Experimental results

In the laboratory, RhAsS (pyrite type, 298 K) shows a density of 7.22 g/cm³.
According to lab measurements, YCl3 (C2/m, monoclinic) has a density of 2.67 g/cm³.
According to lab measurements, CdFe2O4 (spinel) has a density of 5.76 g/cm³.
In the laboratory, Cu3FeS8 (fukuchilite, pyrite group, calculated from X-ray cell) shows a density of 4.8 g/cm³.
According to lab measurements, ZnSO4(H2O)7 (goslarite, specific gravity, 298 K) has a density of 1.978 g/cm³.
According to lab measurements, SrCl2(H2O)6 (290 K) has a density of 1.933 g/cm³.
According to lab measurements, S (Pbcn, S20) has a density of 2.016 g/cm³.
In the laboratory, Cu (hard drawn, 298 K) shows a density of 8.89 g/cm³.
In the laboratory, SnTe (373 K) shows a density of 6.427 g/cm³.
In the laboratory, InF3 shows a density of 4.4 g/cm³.
In the laboratory, Cu3AsS4 (enargite, 299 K) shows a density of 4.463 g/cm³.
According to lab measurements, InI has a density of 5.3 g/cm³.